Reported measurements

composition, source, unit cell
TiC0.92, experimental, a = 4.325 Å
"BaMgGe (P4/nmm, anti-PbFCl type)", experimental, "a = 4.64 Å, c = 7.92 Å"
Al7N5O3 (21R), experimental, c = 57.204 Å
Na3Sr3GaP4 (hexagonal), experimental, "a = 9.373 Å, c = 7.371 Å"
"Ne (P63/mmc, hcp, 3 K)", experimental, "a = 3.145 Å, c = 5.14 Å"
"FeCr (P42/mnm, σ (D8_b))", experimental, "a = 8.8 Å, c = 4.55 Å"
PdS2, experimental, b = 5.56 Å
"Sn17Zn7P22I8 (Pm-3n, powder, clathrate type-I)", experimental, a = 10.846 Å
"VC (Fm-3m, NaCl type)", experimental, a = 4.178 Å
"Li1.1PbTi2S5 (lithium-intercalated PbTi2S5, orthorhombic)", experimental, "a = 22.92 Å, b = 5.92 Å, c = 35.81 Å"
"Cu2.5Ta4O12 (Pm-3, polycrystal, cubic A-site-deficient perovskite, quenched from 1025 C in air, unspecified oxygen excess)", experimental, a = 7.527 Å
"Ti3O5 (α, 298 K)", experimental, "a = 9.8 Å, b = 3.79 Å, c = 9.45 Å"
EuBa2Cu3O7 (orthorhombic 123), experimental, c = 11.746 Å
"FeS2 (Pa-3, polycrystal, pyrite, natural mineral in ore)", experimental, a = 5.429 Å
"Ca(NH2)2 (I41/amd, tetragonal)", experimental, "a = 5.147 Å, c = 10.294 Å"
"ZnSiP2 (I-42d, chalcopyrite, mean of two crystals, 298 K)", experimental, "a = 5.399 Å, c = 10.435 Å"
"Fe3S (I-4, Cr3P type, 298 K)", experimental, "a = 9.144 Å, c = 4.509 Å"
"Be2Fe (P63/mmc, C14)", experimental, "a = 4.215 Å, c = 6.853 Å"
"FeTaO4 (P42/mnm, rutile type)", experimental, "a = 4.683 Å, c = 3.051 Å"
"Be0.8Zn0.2O (P63mc, film, wurtzite)", experimental, c = 4.61 Å
K4Al2Nb11O21 (I4/mmm), experimental, "a = 8.799 Å, c = 12.527 Å"
Se (trigonal), experimental, "a = 4.35 Å, c = 4.94 Å"
"CaAl2Si4O12(H2O)3.5 (laumontite (leonhardite), partially dehydrated, 14 H2O per cell)", experimental, "a = 14.77 Å, b = 13.09 Å, c = 7.58 Å"
"Rb3Sc2Br9 (P63/mmc, powder, Cs3Cr2Cl9 type)", experimental, "a = 7.568 Å, c = 19.149 Å"
"Ce0.2Co4Ge6Se6 (film, cubic)", experimental, a = 8.34 Å
Ta4O (orthorhombic), experimental, "a = 7.194 Å, b = 3.266 Å, c = 3.204 Å"
"MgTiO3 (R-3, E2_2)", experimental, "a = 5.05 Å, c = 13.93 Å"
"NaLaMgWO6 (P4/mmm, tetragonal double perovskite, basic cell, ignoring modulation)", experimental, "a = 5.516 Å, c = 7.876 Å"
"Mg2TiO4 (Fd-3m, powder, qandilite, after cooling from 890 C, 298 K)", experimental, a = 8.44 Å
LaSbTe (orthorhombic), experimental, "a = 4.44 Å, b = 4.388 Å, c = 9.33 Å"
"Pd4S (P-421c, tetragonal, Pd4Se type)", experimental, "a = 5.115 Å, c = 5.59 Å"
"Sr(Fe0.5W0.5)O3 (Fm-3m, (NH4)3FeF6 type)", experimental, a = 7.96 Å